ZnTe (at 633 nm, cubic, r41, clamped (high frequency)) was studied experimentally, and its Pockels coefficient equals 4.3 pm/V.
As measured, BaTiO3 (at 546 nm, tetragonal, rc, clamped) is found to have a Pockels coefficient of 23 pm/V.
LiNbO3 (r13, congruent composition, approximate) was studied experimentally, and its Pockels coefficient equals 8.4 pm/V.
As measured, LiNbO3 (effective r_c = r33 - (no/ne)^3 r13) is found to have a Pockels coefficient of 17.5 pm/V.
As measured, LiTaO3 (at 633 nm, r33, clamped) is found to have a Pockels coefficient of 30.3 pm/V.
LiNbO3 (at 633 nm, r22, high frequency, clamped) was studied experimentally, and its Pockels coefficient equals 3.4 pm/V.
As measured, LiNbO3 (trigonal, r22) is found to have a Pockels coefficient of 7 pm/V.
KH2PO4 (point group -42m, r63, 298 K) was studied experimentally, and its Pockels coefficient equals 10.6 pm/V.
As measured, Sr0.6Ba0.4Nb2O6 (P4bm, tetragonal tungsten bronze, r33) is found to have a Pockels coefficient of 235 pm/V.
As measured, ZnS (r41) is found to have a Pockels coefficient of 1.67 pm/V.
BaTiO3 (at 546 nm, tetragonal 4mm, r51, 303 K) was studied experimentally, and its Pockels coefficient equals 820 pm/V.
As measured, NH4H2PO4 (r63, unclamped (low frequency)) is found to have a Pockels coefficient of -8.5 pm/V.
As measured, LiTaO3 (at 633 nm, r33, clamped (strain-free)) is found to have a Pockels coefficient of 30.3 pm/V.
As measured, Ba2NaNb5O15 (at 633 nm, r33, unclamped) is found to have a Pockels coefficient of 48 pm/V.
LiNbO3 (r33, approximate value) was studied experimentally, and its Pockels coefficient equals 30 pm/V.
LiNbO3 (at 633 nm, 3m, r51, clamped) was studied experimentally, and its Pockels coefficient equals 28 pm/V.
LiNbO3 (at 632.8 nm, r51, unclamped, congruent Li/Nb=0.972) was studied experimentally, and its Pockels coefficient equals 34 pm/V.
ZnSe (F-43m, at 633 nm, zincblende, r41, clamped) was studied experimentally, and its Pockels coefficient equals 2 pm/V.
ZnO (at 630 nm, hexagonal (6mm), r13, clamped, magnitude, sign opposite to r33) was studied experimentally, and its Pockels coefficient equals 1.4 pm/V.
KH2PO4 (at 546 nm, r41, 298 K) was studied experimentally, and its Pockels coefficient equals 8.77 pm/V.
BaTiO3 (P4mm, tetragonal, r13, approximate; literature values vary widely) was studied experimentally, and its Pockels coefficient equals 8 pm/V.
As measured, Rb2Mn2(SO4)3 (langbeinite, r41, unclamped, 453 to 642 nm) is found to have a Pockels coefficient of 1.9 pm/V.
As measured, GaP (at 633 nm, r41, clamped) is found to have a Pockels coefficient of -0.97 pm/V.
As measured, SiO2 (at 514 nm, quartz, main component) is found to have a Pockels coefficient of 0.53 pm/V.